In the laboratory, S (monoclinic, 288 to 298 K) shows a density of 1.96 g/cm³.
In the laboratory, Mg (P63/mmc, hcp, 99.9% purity, 295 K) shows a density of 1.74 g/cm³.
According to lab measurements, Ba2SiO4 (Eu-doped) has a density of 5.47 g/cm³.
In the laboratory, VBr3 (R-3) shows a density of 4.41 g/cm³.